Laboratory data

Ta2AlC (211 MAX phase, 300 K) by measurement -> thermal conductivity 28 W/(m K)
ZrN (Fm-3m, B1) by measurement -> thermal conductivity 17 W/(m K)
Cu0.951Zn0.049 (Fm-3m, α (fcc)) by measurement -> thermal conductivity 235 W/(m K)
Ba (Im-3m, BCC, 298 K) by measurement -> thermal conductivity 18 W/(m K)